Researchers measured Tb2CoMnO6 (double perovskite) and found that its unit cell is a = 5.294 Å, b = 5.601 Å, c = 7.542 Å.
When NiSb (NiAs type) is measured, the unit cell is a = 3.942 Å, c = 5.155 Å.
Researchers measured Cu2CoGeSe4 (orthorhombic) and found that its unit cell is b = 5.556 Å.
When ZnO (P63mc, film, wurtzite, sol-gel, annealed at 700 C) is measured, the unit cell is a = 3.242 Å, c = 5.189 Å.